Measured properties

PtS2 (P-3m1, CdI2 type, slightly Pt-deficient) | lab-measured | density 7.7 g/cm³
CaSO4(H2O)2 (C2/c, gypsum, calculated from X-ray cell) | lab-measured | density 2.315 g/cm³
BeAl2O4 (chrysoberyl) | lab-measured | density 3.71 g/cm³
Cu0.82Al0.82Sn1.18S4 (cubic) | lab-measured | density 4.08 g/cm³
Al2O3 (fiber or wire, from specific gravity) | lab-measured | density 3.97 g/cm³
Ti0.47V0.53 (β (bcc)) | lab-measured | density 5.328 g/cm³
Y2.6Ca0.4Fe4.6Zr0.4O12 (ceramic, garnet, low-porosity sintered material) | lab-measured | density 5.042 g/cm³
Pt0.823Ru0.177 (composition converted from wt% Ru) | lab-measured | density 19.94 g/cm³
In (A6, 298 K) | lab-measured | density 7.31 g/cm³
Te (A8, 293 K) | lab-measured | density 6.2 g/cm³
(NH4)4Th(NCS)8(H2O)2 (298 K) | lab-measured | density 1.871 g/cm³
Pb2Rh3S2 (R-3m, rhodplumsite, calculated from cell) | lab-measured | density 9.74 g/cm³
Eu (given as specific gravity, 293 K) | lab-measured | density 5.244 g/cm³
Ca2MgSi2O7 (åkermanite) | lab-measured | density 2.94 g/cm³
Cd(NO3)2(H2O)4 (rhombic, 290 K) | lab-measured | density 2.455 g/cm³
ZnAl2O4 | lab-measured | density 4.5 g/cm³